- BaSO4 (298 K): heat capacity (experimental) 101 J/(mol K)
- BeO: heat capacity (experimental) 27.6 J/(mol K)
- Sb4O6 (valentinite): heat capacity (experimental) 202.77 J/(mol K)
- Re (mean over 0-100 °C, 273 to 373 K): heat capacity (experimental) 26.1 J/(mol K)
- MgCO3 (298 K): heat capacity (experimental) 75.52 J/(mol K)
- TaC0.81 (ordered carbon vacancies, 298.16 K): heat capacity (experimental) 33.89 J/(mol K)
- Pd (mean over 0-100 C, 273 to 373 K): heat capacity (experimental) 26.3 J/(mol K)
- I2 (rhombic, 298 K): heat capacity (experimental) 54.4 J/(mol K)